Q: What heat of adsorption has been measured for Pd (for H2)?
A: 26 kcal/mol.

Q: What heat of adsorption has been measured for W ((111) face, M-H bond energy, relative to free H atoms, derived from H2 desorption energy, for H)?
A: 70 kcal/mol.

Q: What heat of adsorption has been measured for Pt ((111) face, bond energy per adsorbed atom, for H)?
A: 57 kcal/mol.

Task: give the experimental result for Fe (film, evaporated film, approximate, independent of coverage, for H2, 90 K).
Answer: heat of adsorption 27 kcal/mol

Q: What heat of adsorption has been measured for Fe (film, initial heat, evaporated film, for NH3)?
A: 45 kcal/mol.